Experimental results

compound	optical gap (experimental) [eV]
IrAs2 (P21/c, powder, arsenopyrite type, approximate value, diffuse reflectance, 298 K)	1.0
TiO2 (film, unimplanted passive film, not fully crystalline, indirect (n=2) extrapolation, approximate, photocurrent spectroscopy)	3.5
In2O3	3.7
CuWO4 (film, wolframite, indirect transition assumed, polycrystalline, annealed at 500 C, Tauc plot)	2.2
MoO3 (film, thermally evaporated, as-deposited)	3.2
CH (amorphous, film, a-C:H, dual beam CH4+Ar, H/C 1.0)	0.3
TiO2 (film, anatase, indirect, spray-deposited film, approximate value, optical transmission)	3.4
Te (photon energy where absorption coefficient is 100 cm-1, along c, 298 K)	0.4
MoTe2 (monolayer, 1T', mechanically exfoliated, approximate, FTIR absorption)	0.1
Ba0.82Ca0.18Zr0.08Ti0.92O3 (ceramic, direct-gap Tauc plot, UV-visible Tauc plot)	3.1
C60 (film, fullerene, as-deposited, unirradiated, UV/Vis Tauc extrapolation)	1.7
K2Bi8Se13 (β, infrared absorption)	0.6
SnO2 (film, optical measurements)	4.0
CdS (film, direct, as deposited, chemical bath pH 8.3, optical transmission)	2.5
ZnO (film, undoped, RF sputtered, 17.7 nm grains)	3.3
SrCu2O2 (film, direct allowed, deposited at 350 C by spraying, Tauc plot)	3.2